Reported measurements

compound & method & thermal conductivity [W/(cm K)] \\
\hline
Ta (2273 K) & experiment & 0.62 \\
Mg2SiO4 (forsterite, 373 K) & experiment & 0.046 \\
B12As2 (film, epilayer on 6H-SiC grown at 1450 C, twinned, along [111], 298 K) & experiment & 0.256 \\
Au (99.999+% pure, 900 K) & experiment & 2.85 \\
Ga0.25In0.75As (polycrystal, 500 K) & experiment & 0.051 \\
Ga0.82In0.18Sb (polycrystal, n- or p-type, Te or Zn doped, 700 K) & experiment & 0.042 \\
Zn (at least 99.9% pure, 10 K) & experiment & 43.2 \\
Al0.3Ga0.7As (298 K) & experiment & 0.12 \\
Na0.513WO3 (along [100], 362 K) & experiment & 0.157 \\
InAs0.9P0.1 (polycrystal, melt-grown, 1000 K) & experiment & 0.055 \\
Al (film, 20 nm thick film, 300 K) & experiment & 0.73 \\
Al (high-purity, 100 K) & experiment & 3.02 \\
C (Fd-3m, polycrystal, diamond, CVD diamond, maximum of k(T), 168 K) & experiment & 28 \\
LiAlSi4O10 (petalite, 328.6 K) & experiment & 0.0266 \\
ZnSO4(H2O)7 (0.25 wt% FeSO4·7H2O impurity, second cooling run, 8.1 K) & experiment & 1.315 \\
Nb (Im-3m, bcc, 673 K) & experiment & 0.607 \\
InAs & experiment & 0.3 \\
SiC (P63mc, 6H, 300 K) & experiment & 3.6 \\
GaAs0.22Sb0.78 (ceramic, total, hot pressed, 300 K) & experiment & 0.047 \\
Cu (573 K) & experiment & 3.88 \\
Co0.07Fe2.93O4 (annealed at 1620 K in low-pressure O2, vacancy concentration 8e18 cm-3, 188.29 K) & experiment & 0.046 \\
Pt (1000 K) & experiment & 0.785 \\
ThO2 (polycrystal, recommended, 99.5% pure, 98% dense, 800 K) & experiment & 0.047 \\
MnO (Verneuil-grown, unannealed, 130 K) & experiment & 0.082 \\